RuP2 (loellingite, 298 K) | measured | unit cell c = 2.871 Å
Li4CdSn2S7 (monoclinic) | measured | unit cell a = 17.443 Å, b = 6.935 Å, c = 10.327 Å